Experimental results

Experiment gives CdSe (hexagonal) a unit cell of a = 4.297 Å, c = 7.006 Å.

Experiments find that BaSO4 (orthorhombic) has a unit cell of a = 8.89 Å, b = 5.44 Å, c = 7.17 Å.

Experiment gives NbC0.49 (β (Nb2C type)) a unit cell of a = 3.123 Å, c = 4.966 Å.

Experiment gives DyFe2Ge2 (I4/mmm, CeAl2Ga2 type) a unit cell of a = 3.957 Å, c = 10.446 Å.

Experiments find that K6Mo5O10(O2)8(H2O)5 (P21/n setting, 298 K) has a unit cell of a = 15.364 Å, b = 12.784 Å, c = 13.97 Å.

Experiments find that V (Im-3m, bcc, 298 K) has a unit cell of a = 3 Å.

Experiment gives K3Co(NO2)6 (J2_1 or related) a unit cell of a = 10.45 Å.

Experiment gives Er3Fe5O12 (Ia-3d, garnet, 298 K) a unit cell of a = 12.347 Å.

Experiment gives Nd0.9Pr0.1CrO3 (polycrystal, orthorhombic perovskite) a unit cell of a = 5.481 Å, b = 7.69 Å, c = 5.419 Å.

Experiments find that Si(NH4)2P4O13 (triclinic) has a unit cell of a = 15.14 Å, b = 7.684 Å, c = 4.861 Å.

Experiments find that Pb3La(PO4)3 (I-43d, powder, eulytite) has a unit cell of a = 10.347 Å.

Experiment gives SnS (herzenbergite) a unit cell of a = 3.98 Å, b = 4.33 Å, c = 11.18 Å.

Experiments find that PbO2 (α, Pcan setting) has a unit cell of a = 5.951 Å, b = 5.497 Å, c = 4.947 Å.

Experiments find that MgAg0.4Zn1.6 (P63/mmc, C36, MgNi2 type) has a unit cell of a = 5.24 Å, c = 17.22 Å.

Experiment gives CdLu2S4 (Fd-3m, spinel) a unit cell of a = 11.045 Å.

Experiments find that Nb3Os2 (P42/mnm, D8_b) has a unit cell of a = 9.844 Å, c = 5.056 Å.